- LuN (Fm-3m, rock-salt): band gap (lab-measured) 1.6 eV
- Ga0.32In0.68As (film, epilayer, composition approximate, 300 K): band gap (lab-measured) 0.6 eV
- Al0.477In0.523As (film, direct, 300 K): band gap (lab-measured) 1.45 eV
- CdGeAs2 (I-42d, chalcopyrite, direct, extrapolated to 0 K by Varshni fit to 10-240 K data, photoconductivity onset, 0 K): band gap (lab-measured) 0.58 eV
- PdPAs (ceramic, thermal gap, from data above 550 K, resistivity vs temperature): band gap (lab-measured) 0.45 eV
- GaN (wurtzite): band gap (lab-measured) 3.3 eV
- Al0.55Ga0.45Sb (zone cast ingot, p-type 1e17 to 4e17 cm-3, optical, 300 K): band gap (lab-measured) 1.38 eV
- KI (film, from absorption step assigned to band-to-band transition, optical absorption, 20 K): band gap (lab-measured) 6.19 eV
- Y6Ge2.5S14 (hexagonal): band gap (lab-measured) 1.71 eV
- ZnS: band gap (lab-measured) 3.76 eV
- TiO2 (P42/mnm, rutile, thermal gap from intrinsic conductivity, high-temperature electrical conductivity, 623 to 1123 K): band gap (lab-measured) 3.05 eV
- Cs2CdGe3Se8 (orthorhombic): band gap (lab-measured) 2.49 eV
- ZnS (P63mc, wurtzite): band gap (lab-measured) 3.9 eV
- SiC (P63mc, 6H, indirect, exciton energy gap, optical absorption, 4.2 K): band gap (lab-measured) 3.02 eV
- CuAlTe2 (chalcopyrite, direct, 298 K): band gap (lab-measured) 2.06 eV
- HgTe (300 K): band gap (lab-measured) 0.0 eV
- Ga2O3 (C2/m, β, indirect, Mg-doped, (010) crystal, polarized transmittance, 298 K): band gap (lab-measured) 4.4 eV
- CaTiO3 (perovskite): band gap (lab-measured) 3.5 eV
- ZnS (F-43m, zincblende, low-temperature data where available): band gap (lab-measured) 3.78 eV
- GaSb (direct, 300 K): band gap (lab-measured) 0.78 eV
- CdSiAs2 (chalcopyrite): band gap (lab-measured) 1.55 eV
- H2Nd2Ti3O10 (powder): band gap (lab-measured) 3.51 eV
- CdS (approximate value, optical absorption, 300 K): band gap (lab-measured) 2.4 eV
- Cu(AlS2)(GeS2)4 (monoclinic): band gap (lab-measured) 2.1 eV
- GeS: band gap (lab-measured) 1.6 eV
- Nd0.5Sr0.5MnO3 (polycrystal, approximate, charge-ordered state below 130 K, scanning tunneling spectroscopy, 79 K): band gap (lab-measured) 0.5 eV
- Cu2O (liquid-helium temperature where available): band gap (lab-measured) 2.17 eV
- Ga0.51In0.49P (direct, approximate, lattice matched to GaAs): band gap (lab-measured) 1.9 eV
- InAs (typical value): band gap (lab-measured) 0.36 eV
- ZnSb (Pbca, 4e+18 carriers per cm³, approximate, unpolarised light, less pure crystal, optical absorption edge): band gap (lab-measured) 0.53 eV
- CuInSe2 (film, absorber layer in solar cell, quantum efficiency, 298 K): band gap (lab-measured) 0.98 eV
- PbTe (direct, 0 K): band gap (lab-measured) 0.19 eV